- BaSnO3 (cubic, calculated from lattice constant): density (measured) 7.2 g/cm³
- CuDy3SnS7 (hexagonal): density (measured) 5.9 g/cm³